Values from experiment

Experiments find that Ni has a shear modulus of 78 GPa.
Experiment gives Zn a shear modulus of 37.1 GPa.
Experiment gives CoO (Fm-3m, rock salt, Hill average from single-crystal constants, 303 K) a shear modulus of 72.18 GPa.
Experiment gives Ag a shear modulus of 25.5 GPa.
Experiments find that In (polycrystal, 298 K) has a shear modulus of 5.23 GPa.
Experiment gives Se (hexagonal, Voigt-Reuss-Hill average of measured single-crystal constants, 300 K) a shear modulus of 9.2 GPa.
Experiments find that Co has a shear modulus of 75 GPa.
Experiment gives ZrFe2 (Fd-3m, polycrystal, C15 Laves, corrected for porosity) a shear modulus of 75.6 GPa.